Measured properties

In the laboratory, SiC (approximate) shows a Debye temperature of 850 °C.